Experimental results

## SiC (ceramic, hot pressed, 0% porosity)
Measured results
density: 3.2 g/cm³

## ZnIn2S4 (R3m, (III)a layered polytype)
Measured results
density: 4.42 g/cm³

## CdO (crystalline)
Measured results
density: 8.11 g/cm³

## As (trigonal, native mineral)
Measured results
density: 5.7 g/cm³

## KOCN (tetragonal, 303 K)
Measured results
density: 2.056 g/cm³

## Gd3Fe5O12 (Ia-3d, garnet)
Measured results
density: 6.44 g/cm³

## LiNH2 (290.65 K)
Measured results
density: 1.178 g/cm³

## S (β, 369 K)
Measured results
density: 1.95 g/cm³

## Eu2O3 (Ia-3, C-type, cubic, theoretical (fully dense))
Measured results
density: 7.287 g/cm³

## Eu3O4
Measured results
density: 8.07 g/cm³

## Ca3Mn4(OH)6(H2O)3(PO4)4 (C2/c, robertsite)
Measured results
density: 3.13 g/cm³

## Na2B4O7(H2O)10 (borax, typical value for natural mineral)
Measured results
density: 1.71 g/cm³

## Pb2UO2(CO3)3 (widenmannite)
Measured results
density: 6.89 g/cm³

## SrSO4 (Pnma, celestite (barite type))
Measured results
density: 3.97 g/cm³

## Al(OH)3
Measured results
density: 2.53 g/cm³

## TbB12
Measured results
density: 4.536 g/cm³

## CaAl2SiO6 (C2/c, diopside type, 298 K)
Measured results
density: 3.435 g/cm³

## Na2Fe(CN)5NO(H2O)2 (85 K)
Measured results
density: 1.7196 g/cm³

## (NH4)3UO2F5 (tetragonal, 293 K)
Measured results
density: 3.186 g/cm³

## B(OH)3 (specific gravity)
Measured results
density: 1.479 g/cm³

## GdNi5 (P6/mmm, CaCu5 type, X-ray density from lattice constants)
Measured results
density: 9.07 g/cm³

## Fe (298 K)
Measured results
density: 7.85 g/cm³

## GeSe2 (amorphous)
Measured results
density: 4.22 g/cm³

## CaF2 (polycrystal, hot-pressed)
Measured results
density: 3.2 g/cm³